As measured, Si (interstitial mechanism, for Au) is found to have an activation energy of diffusion of 0.39 eV.